Researchers measured K6Sn4Se11(H2O)8 (monoclinic, calculated from lattice parameters) and found that its density is 3.265 g/cm³.
When AgFe2S3 (argentopyrite, 298 K) is measured, the density is 4.269 g/cm³.
Researchers measured Al (99.0% purity, 298 K) and found that its density is 2.7 g/cm³.
When V2S5 (288 to 298 K) is measured, the density is 3 g/cm³.